Laboratory data

Bi by measurement -> melting point 271 °C
NbC by measurement -> melting point 3500 °C
TiBr4 by measurement -> melting point 38 °C
Ni5P4 (incongruent, approximate) by measurement -> melting point 850 °C